Pb (purity at least 99.9%, 80 K) was studied experimentally, and its thermal conductivity equals 0.41 W/(cm K).
As measured, KNO3 (polycrystal, 353.2 K) is found to have a thermal conductivity of 0.009 W/(cm K).
As measured, C (Fd-3m, diamond, synthetic type Ib) is found to have a thermal conductivity of 20 W/(cm K).
Rh (973 K) was studied experimentally, and its thermal conductivity equals 1.2 W/(cm K).